Values from experiment

## ErRh4B4 (below the reentrant transition)
Measured results
magnetic order: ferromagnetic

## Sr2IrO4 (canted)
Measured results
magnetic order: antiferromagnetic

## NpCoGa5 (A-type, q = (0 0 1/2))
Measured results
magnetic order: antiferromagnetic

## FeTe (tetragonal, between PbO (B10) and Cu2Sb (C38) types, nominal formula, actual composition near FeTe0.9)
Measured results
magnetic order: antiferromagnetic

## Ni
Measured results
magnetic order: ferromagnetic

## FeOF (tetragonal, rutile-related)
Measured results
magnetic order: antiferromagnetic

## Na5Fe2CoF14 (chiolite type)
Measured results
magnetic order: ferrimagnetic

## EuH2 (Pnma, PbCl2 type)
Measured results
magnetic order: ferromagnetic

## Cr2S3 (R-3, rhombohedral)
Measured results
magnetic order: ferrimagnetic

## Nd0.5Sr0.5MnO3 (CE-type, charge-ordered)
Measured results
magnetic order: antiferromagnetic

## GdMnO3 (film, orthorhombic perovskite, canted, below 20 K, epitaxial on SrTiO3(110))
Measured results
magnetic order: antiferromagnetic

## HoMn2H4.5 (rhombohedral δ (C14-derived))
Measured results
magnetic order: antiferromagnetic

## Mn2VSi
Measured results
magnetic order: antiferromagnetic

## LuFe2O4 (R-3m)
Measured results
magnetic order: ferrimagnetic

## Fe0.515Rh0.485 (ordered alloy, 51.5 at% Fe)
Measured results
magnetic order: ferromagnetic

## LaCoAsO (weak itinerant)
Measured results
magnetic order: ferromagnetic

## Cr2TeO6 (P42/mnm)
Measured results
magnetic order: antiferromagnetic

## CoO (tetragonal)
Measured results
magnetic order: antiferromagnetic

## CrSBr (A-type, ferromagnetic layers coupled antiferromagnetically along c)
Measured results
magnetic order: antiferromagnetic

## EuTi0.99Nb0.01O3 (film)
Measured results
magnetic order: antiferromagnetic

## BaIrO3 (C2/m, polycrystal, monoclinic)
Measured results
magnetic order: ferromagnetic

## TbOs2 (P63/mmc, C14 Laves)
Measured results
magnetic order: ferromagnetic

## GdCu (Pm-3m, CsCl)
Measured results
magnetic order: antiferromagnetic

## LaMnO3.1 (Pnma, orthorhombic)
Measured results
magnetic order: ferromagnetic